formula & method & optical gap [eV] \\
\hline
C (amorphous, film, ta-C (diamond-like carbon), from (αhν)^2 plot, hydrogen-free, 100 nm film on glass, Tauc plot) & experiment & 2.4 \\
ZnO (film, Nb-doped, direct, sputtered at 500 C, optical transmittance) & experiment & 3.29 \\
SnO2 (film, 6e+20 carriers per cm³, heavily F-doped, oxygen-deficient, degenerate n-type) & experiment & 4.6 \\
C (Fd-3m, film, diamond, microcrystalline film) & experiment & 5.4 \\
CdS (film, cubic (zincblende), chemical bath deposited on ITO, annealed in H2 at 400 C, optical transmission and reflection, 298 K) & experiment & 2.38 \\
NiO (steepest rise of absorption, optical absorption) & experiment & 4.0 \\
LaMnO3 (powder, orthorhombic perovskite, 10 nm crystallites, minor La2O3 impurity, UV-Vis spectroscopy) & experiment & 1.76 \\
In2Se3 (film, γ, defect wurtzite, co-evaporated film, optical studies) & experiment & 2.1 \\